- ZnO (for Cu): activation energy of diffusion (lab-measured) 4.2 eV
- Zr (P63/mmc, α, 0-29 at.% O, for O, 673 to 973 K): activation energy of diffusion (lab-measured) 1.7 eV
- AgCl (for Ag): activation energy of diffusion (lab-measured) 1 eV
- LiNbO3 (Y-cut, for Ti): activation energy of diffusion (lab-measured) 2.2 eV
- Ta (bcc, mean of literature values, for N): activation energy of diffusion (lab-measured) 1.6 eV
- Co (Fm-3m, polycrystal, fcc, for Co, 1273 to 1573 K): activation energy of diffusion (lab-measured) 2.7 eV
- Bi2O3 (doped with 1% V2O5, low-temperature range, for Bi, 873 K): activation energy of diffusion (lab-measured) 0.99 eV
- AgI (interdiffusion, about 5 mol% concentration difference, for Cu, 451 to 701 K): activation energy of diffusion (lab-measured) 0.097 eV
- GaSb (F-43m, zincblende, for Te): activation energy of diffusion (lab-measured) 1.2 eV
- Ti2CuH1.9 (orthorhombic (?), for H, 290 to 519 K): activation energy of diffusion (lab-measured) 0.35 eV
- Ag (fcc, self-diffusion, for Ag): activation energy of diffusion (lab-measured) 2 eV
- Fe (α, for N): activation energy of diffusion (lab-measured) 0.78 eV